Values from experiment

| formula | magnetic order, experimental |
|---|---|
| LaFeO3 (orthorhombic perovskite, G-type) | antiferromagnetic |
| La2NiO4 (K2NiF4 type, canted, two-dimensional) | antiferromagnetic |
| LaTiO3 (orthorhombic perovskite, G-type) | antiferromagnetic |
| GdCo12B6 (R-3m) | ferrimagnetic |
| NpCo2Si2 (I4/mmm, CeAl2Si2 type) | antiferromagnetic |
| Sm1.85Ce0.15CuO4 (T' structure, Sm moments) | antiferromagnetic |
| LaFeAsO (Cmme, polycrystal, orthorhombic) | antiferromagnetic |
| YbCrO3 (Pnma, orthorhombically distorted perovskite, canted Cr spins, weak ferromagnetic component along a) | antiferromagnetic |
| Cu2MnAl (Heusler alloy, approximate composition) | ferromagnetic |
| YFe2 (Fd-3m, C15 Laves (MgCu2 type)) | ferromagnetic |
| ErPd2Si2 | antiferromagnetic |
| BiFeO3 (R3c, rhombohedrally distorted perovskite, spatially modulated spiral spin structure) | antiferromagnetic |
| EuFe2P2 (Eu sublattice; Fe carries no order of its own) | ferromagnetic |
| C10MoCl5 (first-stage graphite intercalation compound) | ferromagnetic |
| Fe2O3 (α, below Morin transition, spins along [111]) | antiferromagnetic |
| YbRh2Si2 (I4/mmm, zero field, below about 80 mK) | antiferromagnetic |
| Yb2Fe14B | ferrimagnetic |
| Cr(H2O)(NH3)5Cr(CN)6 | ferromagnetic |
| Ca2MnO4 (I4/mmm, tetragonal) | antiferromagnetic |
| Fe2O3 (R-3c, hematite, or weakly ferromagnetic) | antiferromagnetic |
| URuSn (P-62m, ZrNiAl type) | ferromagnetic |
| FeCl2(H2O)2 (4 K) | antiferromagnetic |
| Fe (bcc (α)) | ferromagnetic |
| MgFe2O4 (Fd-3m, spinel, incompletely inverse spinel) | ferrimagnetic |